Reported measurements

compound, source, reflectance [%]
"Pb2As2S5 (P21/m, at 400 nm, dufrenoysite, R1, lower of two polarisations)", experimental, 38.7
"Cr (at 700 nm, mainly polished surfaces, 298 K)", experimental, 55.1
"PdAsSe (at 589 nm, kalungaite, in air, natural mineral)", experimental, 46.8
"Ag2Hg3 (Im-3m, at 640 nm, moschellandsbergite (γ-phase silver amalgam), cubic)", experimental, 82
"Sn (at 589 nm, computed from measured optical constants)", experimental, 82
"Cr (film, at 400 nm, plated on stainless steel, 298 K)", experimental, 47.6
"HgTe (F-43m, at 400 nm, coloradoite)", experimental, 36.4
"CoSbS (Pbca, at 400 nm, paracostibite, R1, natural mineral)", experimental, 47.8
"CoAl (Pm-3m, at 650 nm, CsCl structure, polished and annealed, hemispherical collection, 298 K)", experimental, 52.2
"PbBi2Te2S2 (at 640 nm, aleksite)", experimental, 54.2
"MnS (Fm-3m, at 580 nm, alabandite)", experimental, 22
"Ag3Sb (at 589 nm, dyscrasite, natural mineral, polished section)", experimental, 65.7
"AgBiTe2 (at 400 nm, volynskite, R1, minimum for anisotropic grain)", experimental, 56.4
"Pt (film, at 400 nm, normal incidence, mirror coating)", experimental, 66.3
"Sb2S2O (at 400 nm, kermesite, R1, minimum of bireflectance pair)", experimental, 31.1
"Ag3AsS3 (at 540 nm, proustite, maximum)", experimental, 32
"SiO2 (at 250 nm, mainly polished surfaces, 298 K)", experimental, 6
"Ag (at 750 nm, computed from measured optical constants)", experimental, 97
"MgAl2O4 (at 589 nm, spinel)", experimental, 6.95
"Ag (at 600 nm, polished surface, 293 K)", experimental, 95.5
"TlI (at 52000 nm, residual-ray band)", experimental, 16.3
"Cu5As2 (at 640 nm, koutekite, R1 of anisotropic polished section)", experimental, 34.8
"FeS2 (at 546 nm, pyrite, natural mineral)", experimental, 54
"Mn7SiO12 (I41/acd, at 640 nm, braunite, R1, lower of two polarised values)", experimental, 18.5